Measurements on C48K (average carrier mobility, donor graphite intercalation compound, in the basal plane, 77 K) yield an electron mobility of 3700 cm²/(V s). By experiment, one obtains for SiC (P63mc, 3e+16 carriers per cm³, 6H, n-type, sublimation-grown bulk) an electron mobility of 200 cm²/(V s). By experiment, one obtains for Bi12GeO20 (I23, effective drift mobility, drift) an electron mobility of 0.00451 cm²/(V s). Measurements on CdSe (298 K) yield an electron mobility of 720 cm²/(V s). Measurements on HgIn2Te4 (I-42m, 3.5e+15 carriers per cm³, defect stannite, n-type, no anisotropy, 300 K) yield an electron mobility of 200 cm²/(V s). Measurements on Pb0.78Sn0.22Te (film, 6.7e+14 carriers per cm³, n-type, In-doped epitaxial layer, Hall, 77 K) yield an electron mobility of 4500 cm²/(V s). By experiment, one obtains for Kr (solid, low-field, 116 K) an electron mobility of 3700 cm²/(V s). Measurements on GaAs (film, 3.3e+16 carriers per cm³, n-type, Ge-doped, partly compensated, MBE at 500 C, Hall, 300 K) yield an electron mobility of 4650 cm²/(V s). By experiment, one obtains for GaAs (film, unintentionally doped n-type MBE layer, ND 1.5e14 and NA 2.4e13 cm-3, Hall, 77 K) an electron mobility of 160000 cm²/(V s). Measurements on InAs (pure material, phonon-limited, 300 K) yield an electron mobility of 33000 cm²/(V s). By experiment, one obtains for In2Se3 (α, hexagonal) an electron mobility of 125 cm²/(V s). Measurements on Ga0.458In0.542As (film, 4.2e+15 carriers per cm³, nominally undoped, n-type, epitaxial on InP, Hall, 77 K) yield an electron mobility of 29000 cm²/(V s). By experiment, one obtains for ZnO (film, 8.9e+17 carriers per cm³, n-type, grown at 15 mTorr oxygen on sapphire, Hall, 300 K) an electron mobility of 12 cm²/(V s). By experiment, one obtains for Ge (intrinsic, unstrained bulk) an electron mobility of 3900 cm²/(V s). Measurements on CsBi4Te6 (2.1e+19 carriers per cm³, n-type, 0.5% Sn doped, Hall, 295 K) yield an electron mobility of 325 cm²/(V s). Measurements on GaN (film, unintentionally doped n-type, MBE-grown with Bi surfactant, Bi source 450 C, Hall) yield an electron mobility of 10 cm²/(V s). Measurements on PbS (Fm-3m, rock-salt, high-purity, 300 K) yield an electron mobility of 575 cm²/(V s). Measurements on In0.53Ga0.47As (film, 1.5e+17 carriers per cm³, undoped n-type LPE layer, Hall, 300 K) yield an electron mobility of 3413 cm²/(V s). Measurements on Si (P-implanted n-type layer, depth-integrated, peak P 5.9e19 cm-3, rapid annealed, Hall) yield an electron mobility of 90 cm²/(V s). By experiment, one obtains for Hg0.6Cd0.4Te (1e+15 carriers per cm³, n-type, low temperature, approximate) an electron mobility of 10000 cm²/(V s). By experiment, one obtains for SnO2 (film, 9e+18 carriers per cm³, undoped, CVD) an electron mobility of 10 cm²/(V s). Measurements on V3O5 (below 430 K transition, Hall) yield an electron mobility of 0.43 cm²/(V s). By experiment, one obtains for ZnO (hydrothermal, peak value, Hall, 100 K) an electron mobility of 530 cm²/(V s). By experiment, one obtains for CuInS2 (I-42d, 3e+16 carriers per cm³, chalcopyrite, n-type bulk, annealed under minimum S pressure, 300 K) an electron mobility of 15 cm²/(V s). Measurements on Ga0.927Ge0.073N0.877 (film, 3.2e+15 carriers per cm³, wurtzite, n-type, polycrystalline, sputtered at 90 W, Hall) yield an electron mobility of 25 cm²/(V s). By experiment, one obtains for GaN (film, 1e+15 carriers per cm³, undoped, MBE-grown layer, Hall) an electron mobility of 330 cm²/(V s). By experiment, one obtains for Gd2Te3 an electron mobility of 170 cm²/(V s). Measurements on In0.03Ga0.97As0.99N0.01 (film, 1.2e+18 carriers per cm³, n-type HBT base layer, MOCVD-grown, carriers is nominal doping) yield an electron mobility of 350 cm²/(V s). Measurements on Ge (diamond structure, 298 K) yield an electron mobility of 3900 cm²/(V s). By experiment, one obtains for Ge (amorphous, film, films 1-20 um thick, 300 K) an electron mobility of 0.01 cm²/(V s). By experiment, one obtains for AgInSe2 (8e+11 carriers per cm³, n-type, annealed under Se overpressure) an electron mobility of 750 cm²/(V s). Measurements on GaAs (4.5e+07 carriers per cm³, compensated, semi-insulating, 298 K) yield an electron mobility of 2300 cm²/(V s).